Measured properties

formula & method & Debye temperature [K] \\
\hline
Cs (value at absolute zero) & experiment & 40 \\
Cu (fcc) & experiment & 343 \\